composition & method & activation energy of diffusion [eV] \\
\hline
Bi2O3 (doped with 1% CdO, low-temperature range, for Bi, 873 K) & experiment & 0.85 \\
LiGa (β, Li+ hopping, from 7Li relaxation, non-BPP model, for Li) & experiment & 0.11 \\
Si (above about 800 C, for Ga) & experiment & 3.76 \\
Be (for Al, 1068 to 1356 K) & experiment & 1.7432 \\
Hf (P63/mmc, α (hcp), second of two values listed, for Hf) & experiment & 3.62 \\
Fe (α, for N) & experiment & 0.78056 \\
GaAs (for Au, 700 to 1250 K) & experiment & 2.64 \\
MgO (given as impurity migration energy, for Ca) & experiment & 2.76 \\
Si (above about 800 C, for Ga) & experiment & 3.39 \\
TaH0.096 (tracer diffusion, H/Ta = 9.6%, for H, 300 to 400 K) & experiment & 0.146 \\
TlCl (for Cl, 313 to 384 K) & experiment & 0.73 \\
RbBr (322 C to melting point, for Kr) & experiment & 0.3 \\